Laboratory data

- NiS2 (at 470 nm, vaesite): reflectance (measured) 31.8 %